compound	density (experimental) [g/cm³]
ZrO2	5.89
S (octahedral)	2.07
GaP (300 K)	4.129
LiF (293 K)	2.6406
Li3KSn2Si12O30 (brannockite)	2.98
ZnSb2O6 (P42/mnm, ordoñezite)	6.635
NaAlSiO4 (carnegieite, triclinic)	2.57
Hg5O4Cl2 (Ibam, pinchite)	9.26